Reported measurements

Task: give the experimental result for Bi.
Answer: melting point 544 K

Q: What melting point has been measured for CaCl2 (distorted rutile)?
A: 1060 K.

Q: What melting point has been measured for Na3AlF6 (β)?
A: 1300 K.

Task: give the experimental result for BaWO4.
Answer: melting point 1830 K